Ba2Zn(P3O9)2(H2O)10 (C2/c, mean over 9-coordinate Ba site, for Ba-O) | experimental | bond length 2.85 Å
CaAl2Si2O8 (P-1, anorthite, mean of T1moi site, for Al-O) | experimental | bond length 1.741 Å
Ni23.75Co23.75Fe23.75Cr23.75Pd5 (Fm-3m, fcc, average over all atomic pairs, from average lattice) | experimental | bond length 2.5438 Å
Cu2O (Pn-3m, cuprite, for Cu-O) | experimental | bond length 1.849 Å
ScN (Fm-3m, rocksalt, for Sc-N) | experimental | bond length 2.251 Å
CdTe (P63mc, wurtzite, for Cd-Te, 298 K) | experimental | bond length 2.8 Å
MnS (β, for Mn-S) | experimental | bond length 2.427 Å
MnU6 (tI28, for Mn-Mn) | experimental | bond length 2.62 Å
BaF2 (Fm-3m, fluorite, for Ba-F) | experimental | bond length 2.685 Å
GaAs (tetrahedral structure, zinc blende or wurtzite, for Ga-As) | experimental | bond length 2.448 Å
OsO2 (metal-metal separation in chain along c, for Os-Os) | experimental | bond length 3.18 Å
Be (P63/mmc, hcp, for Be-Be, 298 K) | experimental | bond length 2.22 Å
Cs2PbI2Cl2 (I4/mmm, K2NiF4 type, for Pb-I, 293 K) | experimental | bond length 3.17 Å
La2CuO4 (in-plane Cu-O distance in CuO2 sheet, for Cu-O, in the basal plane) | experimental | bond length 1.905 Å
Cs2O (CdI2 type, for Cs-O) | experimental | bond length 2.86 Å
BaBiO3 (C2/m, type 1 polymorph, monoclinic I2/m, Bi2 site, average of 6 bonds, for Bi-O, 298 K) | experimental | bond length 2.136 Å
CeC2 (I4/mmm, tetragonal CaC2 type, for C-C) | experimental | bond length 1.283 Å
Mg(PO2Cl2)2(POCl3)2 (P-1, P(3)-Cl(7), PO2Cl2 group, for P-Cl) | experimental | bond length 2.005 Å
S(CN)2 (for C-S) | experimental | bond length 1.72 Å
Al2Si4O10(OH)2 (pyrophyllite, mean tetrahedral distance, for Si-O) | experimental | bond length 1.618 Å
SbCl3 (shortest of three bonds, other two longer, for Sb-Cl) | experimental | bond length 2.34 Å
CsH3(SeO4)2 (mean Se-O to non-hydroxyl oxygen, HSeO4 unit, for Se-O) | experimental | bond length 1.616 Å
HoRhSi (Pnma, TiNiSi type, shortest, within chain, for Ho-Ho) | experimental | bond length 3.506 Å
HoOCl (P4/nmm, PbFCl type, set of four equal M-Cl bonds, for Ho-Cl) | experimental | bond length 3.05 Å